Table 4. Band gap of some solids
Material	Eg (eV)
Ir5Th	0
Pb3Th	0
ThAl3	0
Pt3Th7	0
ThRh3	0
B2Ir3Th	0